Values from experiment

## Nd
Measured results
heat of fusion: 7.113 kJ/mol

## Al (fcc)
Measured results
heat of fusion: 10.46 kJ/mol

## MgCl2(H2O)6 (incongruent melting)
Measured results
heat of fusion: 34.9 kJ/mol

## Co (γ)
Measured results
heat of fusion: 17.15 kJ/mol

## Pt
Measured results
heat of fusion: 22.11 kJ/mol

## ZnCl2
Measured results
heat of fusion: 10.5 kJ/mol

## Ho (cubic)
Measured results
heat of fusion: 12.18 kJ/mol

## Li2SO4
Measured results
heat of fusion: 9.3 kJ/mol